Laboratory data

Q: What linear thermal expansion coefficient has been measured for Ta (fibre)?
A: 6.6 10⁻⁶/K.

Q: What linear thermal expansion coefficient has been measured for Ho (293 K)?
A: 10 10⁻⁶/K.

Q: What linear thermal expansion coefficient has been measured for NaY(WO4)2 (I41/a, scheelite, Yb-doped, along a, 473 to 1273 K)?
A: 8.5 10⁻⁶/K.

Q: What linear thermal expansion coefficient has been measured for La0.99Sr0.01Nb0.99Al0.01O4 (C2/c, monoclinic fergusonite-type, average below the monoclinic-tetragonal transition; slightly oxygen-deficient (O4-delta))?
A: 12.8 10⁻⁶/K.

Q: What linear thermal expansion coefficient has been measured for C (graphite, along a, 293 K)?
A: -1.2 10⁻⁶/K.

Q: What linear thermal expansion coefficient has been measured for KBr (300 K)?
A: 38.5 10⁻⁶/K.

Task: give the experimental result for La0.98Sr0.02NbO4 (I41/a, tetragonal scheelite-type, average above the monoclinic-tetragonal transition; slightly oxygen-deficient (O4-delta)).
Answer: linear thermal expansion coefficient 8 10⁻⁶/K

Task: give the experimental result for ZnSe (200 K).
Answer: linear thermal expansion coefficient 6 10⁻⁶/K

Q: What linear thermal expansion coefficient has been measured for SiO2 (quartz, in the basal plane, 6 K)?
A: 0.004 10⁻⁶/K.

Q: What linear thermal expansion coefficient has been measured for UO2 (1073 to 1533 K)?
A: 12.9 10⁻⁶/K.

Task: give the experimental result for Si3N4 (ceramic, commercial dense grade N400).
Answer: linear thermal expansion coefficient 3.3 10⁻⁶/K

Q: What linear thermal expansion coefficient has been measured for Bi?
A: 13.32 10⁻⁶/K.

Q: What linear thermal expansion coefficient has been measured for TaB2 (1273 to 2273 K)?
A: 8.8 10⁻⁶/K.

Q: What linear thermal expansion coefficient has been measured for CaCO3 (Pnma, aragonite, mean, one-third of volume expansion)?
A: 21 10⁻⁶/K.

Task: give the experimental result for Pr0.4Ce0.55Gd0.05O2 (Fm-3m, ceramic, fluorite, oxygen-deficient (O2-δ), 98% dense, includes expansion from oxygen loss on heating, 298 to 1073 K).
Answer: linear thermal expansion coefficient 19.8 10⁻⁶/K

Task: give the experimental result for Lu (along c, 1000 K).
Answer: linear thermal expansion coefficient 18 10⁻⁶/K